Values from experiment

Experiment gives SiC (ceramic, direct-sintered, density 3.15 g/cm3, 298 K) a heat capacity of 26.6 J/(mol K).
Experiments find that KIO3 (298 K) has a heat capacity of 106.4 J/(mol K).
Experiments find that BeO (298 K) has a heat capacity of 25.02 J/(mol K).
Experiment gives Zn (rounded mean value near room temperature, 298 K) a heat capacity of 24.2 J/(mol K).
Experiment gives PbO (mean over 32-212 F, 273 to 373 K) a heat capacity of 51.4 J/(mol K).
Experiments find that Mn (298 K) has a heat capacity of 25 J/(mol K).
Experiment gives As2S3 (amorphous) a heat capacity of 110 J/(mol K).
Experiment gives Rb (from tabulated Cp(T) polynomial fit, 298 K) a heat capacity of 30.818 J/(mol K).
Experiment gives AlF3 (R32, D0_14 type, 298 K) a heat capacity of 75.1 J/(mol K).
Experiments find that Zr (mean over 0 to 100 C, 273 to 373 K) has a heat capacity of 25.5 J/(mol K).
Experiments find that Mo (293 K) has a heat capacity of 23.66 J/(mol K).
Experiments find that Mo (Im-3m, bcc (A2), 298 K) has a heat capacity of 23.78 J/(mol K).